## Al (at 600 nm)
Experimental results
reflectance: 91.1 %

## Rh (film, at 8000 nm, evaporated)
Experimental results
reflectance: 95.2 %

## Rh (film, at 1500 nm, freshly evaporated mirror coating, normal incidence)
Experimental results
reflectance: 87.7 %

## GaAs (at 413.3 nm)
Experimental results
reflectance: 47.2 %

## Sn (film, at 546.1 nm, evaporated, 42-200 nm thick)
Experimental results
reflectance: 70 %

## Ag (at 235 nm)
Experimental results
reflectance: 20 %

## BaF2 (at 10000 nm, polished surface)
Experimental results
reflectance: 4 %

## AgCuS (stromeyerite, white light (3050 K source), relative to pyrite 54.5%, mean over orientations, 298 K)
Experimental results
reflectance: 27.1 %

## Ni (film, at 400 nm)
Experimental results
reflectance: 48 %

## MoS2 (at 550 nm, molybdenite, along c)
Experimental results
reflectance: 22 %

## Ag (at 589 nm, bulk metal surface in vacuum)
Experimental results
reflectance: 95.2 %

## PdCu3 (P4mm, at 650 nm, nielsenite)
Experimental results
reflectance: 66.7 %

## AgFe2S3 (Pmmn, at 700 nm, argentopyrite, R1, lower reflectance of anisotropic section)
Experimental results
reflectance: 32 %

## Sb2S3 (stibnite, white light, natural mineral, mean value)
Experimental results
reflectance: 35.1 %

## FeTe2 (Pnnm, at 400 nm, frohbergite, R2, higher of bireflectance pair)
Experimental results
reflectance: 57.1 %

## Cu2O (at 600 nm, cuprite)
Experimental results
reflectance: 24 %